{"formula": "InAs", "source": "experimental", "melting point [°C]": 937.9}
{"formula": "Al0.75Ga0.25Sb", "source": "experimental", "melting point [°C]": 1010}
{"formula": "PuCl3", "source": "experimental", "melting point [°C]": 762}
{"formula": "P (yellow)", "source": "experimental", "melting point [°C]": 44}